PrAg₂In has a band gap of 0 eV. It is a metal.

The band gap of UPdIn is 0 eV, as it is metallic.

ZnIn₂S₄ (hexagonal) exhibits a band gap of around 2.29 eV.

E_g(Hg₅In₂Te₈) = 0.7 eV.